Reported measurements

YCa4O(BO3)3 was studied experimentally, and its melting point equals 1500 °C.

As measured, Sb (silvery) is found to have a melting point of 630.74 °C.